Researchers measured UO2(IO3)2 (4f7/2, for U) and found that its core-level binding energy is 385.8 eV. Researchers measured Sm (M3, for Sm) and found that its core-level binding energy is 1421 eV.